Values from experiment

According to lab measurements, TiC (1673 K) has a thermal conductivity of 42.7 W/(m K).
In the laboratory, CoP3 (polycrystal, skutterudite, hot-pressed, 97.5% dense, 298 K) shows a thermal conductivity of 25.8 W/(m K).
In the laboratory, Ta (Im-3m, bcc, 200 K) shows a thermal conductivity of 56.1 W/(m K).
According to lab measurements, AgGaSe2 (in the basal plane) has a thermal conductivity of 1.1 W/(m K).
According to lab measurements, Mn (α, 291 K) has a thermal conductivity of 7.8 W/(m K).
In the laboratory, NaNO3 (solid) shows a thermal conductivity of 0.59 W/(m K).
According to lab measurements, BeO (ceramic, sample density 2.8 g/cm3, 673 K) has a thermal conductivity of 90 W/(m K).
According to lab measurements, Bi6Cu2Se3.2Cl0.8O6 (polycrystal, total, perpendicular to sintering pressure, textured SPS sample, 300 K) has a thermal conductivity of 1 W/(m K).
According to lab measurements, Nb (293 K) has a thermal conductivity of 50.23 W/(m K).
In the laboratory, BN (ceramic, hexagonal, hot-pressed, 97% BN, perpendicular to molding pressure, 830 K) shows a thermal conductivity of 34.3 W/(m K).
In the laboratory, TiS2 (P-3m1, polycrystal, CdI2 type, lattice part, textured polycrystal, in the basal plane, 800 K) shows a thermal conductivity of 1.71 W/(m K).
In the laboratory, Sb shows a thermal conductivity of 24.2 W/(m K).
According to lab measurements, Si3N4 (ceramic, 298 K) has a thermal conductivity of 25 W/(m K).
According to lab measurements, Na (high purity, 100 K) has a thermal conductivity of 130 W/(m K).
In the laboratory, Ni (600 K) shows a thermal conductivity of 63 W/(m K).
According to lab measurements, BaTiO3 (ceramic, 3.4% porosity, 298 K) has a thermal conductivity of 1.9 W/(m K).